Values from experiment

Q: What static permittivity has been measured for Li2WO4 (ceramic, at microwave frequency, sintered at 640 C)?
A: 5.5.

Task: give the experimental result for Gd2O3 (polycrystal, 298 K).
Answer: static permittivity 13.6

Q: What static permittivity has been measured for BaTi4O9 (ceramic, 298 K)?
A: 40.

Task: give the experimental result for NH4H2PO4 (unclamped, along c).
Answer: static permittivity 15

Task: give the experimental result for Be3Al2Si6O18 (beryl, slowly varying field, in the basal plane).
Answer: static permittivity 7.58

Task: give the experimental result for CaCO3 (aragonite, at about 100 Hz, along c).
Answer: static permittivity 6.01

Task: give the experimental result for NaNO2 (orthorhombic, eps22, unclamped, along b).
Answer: static permittivity 5.5

Task: give the experimental result for EuBa2ZrO5.5 (Fm-3m, at 1 MHz).
Answer: static permittivity 30

Task: give the experimental result for LiTaO3 (near-stoichiometric Li/Ta=0.992, at 50 kHz, along c).
Answer: static permittivity 46

Q: What static permittivity has been measured for La0.5Ca0.5Zn0.25Ti0.75O3 (ceramic, perovskite, microwave frequency, approximate value)?
A: 50.

Q: What static permittivity has been measured for LiF (10^2 to 10^10 Hz, 298 K)?
A: 9.

Task: give the experimental result for BaTiO3 (perovskite, along c).
Answer: static permittivity 135

Q: What static permittivity has been measured for SnO2 (P42/mnm, rutile, along a, 298 K)?
A: 12.

Task: give the experimental result for Si3N4 (ceramic, at 10 GHz).
Answer: static permittivity 7.9

Task: give the experimental result for SrTiO3 (film, perovskite, at 10 kHz, polycrystalline sol-gel film on MgO/Pt, compressive stress, 30 K).
Answer: static permittivity 613

Q: What static permittivity has been measured for ZnO (along c, 298 K)?
A: 8.2.

Q: What static permittivity has been measured for Ba0.75Sr0.25TiO3 (film, epitaxial film on SrTiO3(111), no change with temperature over measured range, along [111])?
A: 320.

Q: What static permittivity has been measured for NaCl (at 10 kHz, 298 K)?
A: 6.12.

Q: What static permittivity has been measured for NaNO2 (orthorhombic, eps33, unclamped, along c)?
A: 5.

Task: give the experimental result for PbZr0.52Ti0.48O3 (film, perovskite, low field 100 V/cm, polycrystalline sol-gel film).
Answer: static permittivity 1250

Task: give the experimental result for Y2O3.
Answer: static permittivity 11.8

Q: What static permittivity has been measured for Ca3CuTa2O9 (ceramic, microwave frequency)?
A: 23.

Task: give the experimental result for C (Fd-3m, diamond, at 1 MHz, 298 K).
Answer: static permittivity 5.68

Task: give the experimental result for BaTiO3 (tetragonal, constant stress (unclamped), along a).
Answer: static permittivity 2920

Task: give the experimental result for PbI2 (at 0.5-3 MHz, 293 K).
Answer: static permittivity 20.8

Task: give the experimental result for ZnSe.
Answer: static permittivity 9.1

Q: What static permittivity has been measured for BaTiO3 (ceramic, poled, perpendicular to poling axis, constant stress, typical value, in the basal plane)?
A: 1600.

Task: give the experimental result for CaS (film, RF sputtered film).
Answer: static permittivity 10

Task: give the experimental result for Bi4Ti3O12 (at 1 kHz, 298 K).
Answer: static permittivity 112

Q: What static permittivity has been measured for BaSO4 (baryte, along b)?
A: 12.6.

Task: give the experimental result for AlN (ceramic, at 1 MHz, substrate ceramic).
Answer: static permittivity 8.8

Task: give the experimental result for SrTiO3 (at 1 GHz, 298 K).
Answer: static permittivity 232